Measured properties

## NbF4 (I4/mmm, powder, directly observed density)
Experimental results
density: 4.01 g/cm³

## Cu2O (cuprite)
Experimental results
density: 5.975 g/cm³

## SiO2 (quartz, rose-quartz, specific gravity)
Experimental results
density: 2.65 g/cm³

## Nb2O4SO4
Experimental results
density: 3.6 g/cm³

## MgSO4(H2O)6 (hexahydrite)
Experimental results
density: 1.75 g/cm³

## Tc2Al
Experimental results
density: 8.895 g/cm³

## LaFeO3 (perovskite, from unit-cell volume)
Experimental results
density: 6.631 g/cm³

## B (one of two forms, form not identified, 293 K)
Experimental results
density: 2.33 g/cm³